Q: What Young's modulus has been measured for Co (293 K)?
A: 212 GPa.

Task: give the experimental result for Al.
Answer: Young's modulus 67.65 GPa

Task: give the experimental result for Cr0.52Al0.48N (film, Poisson ratio taken as 0.25).
Answer: Young's modulus 445 GPa

Q: What Young's modulus has been measured for Ni (cubic)?
A: 207 GPa.

Task: give the experimental result for W (polycrystal, 293 K).
Answer: Young's modulus 411 GPa

Q: What Young's modulus has been measured for Mo2B5 (Mo2B5 type)?
A: 672 GPa.

Q: What Young's modulus has been measured for H2O (ice, length parallel to freezing surface, in the basal plane, 247 K)?
A: 9.71 GPa.

Task: give the experimental result for Al2O3 (polycrystal, Nextel 610 alumina fiber).
Answer: Young's modulus 380 GPa

Q: What Young's modulus has been measured for C (Fd-3m, diamond, approximate value)?
A: 1100 GPa.

Task: give the experimental result for MgAl2O4 (ceramic, spinel, about 5% porosity, sintered).
Answer: Young's modulus 237.9 GPa

Q: What Young's modulus has been measured for Al2O3 (ceramic, dense sintered, density 3737 kg/m3, 298 K)?
A: 379 GPa.

Task: give the experimental result for TiN (Fm-3m, film, NaCl type, vacuum-arc coating, no pulsed bias, compressively stressed).
Answer: Young's modulus 401 GPa